Reported measurements

| compound | density [g/cm³], measured |
|---|---|
| Ni3S2 (R32, heazlewoodite, directly measured, natural mineral) | 5.82 |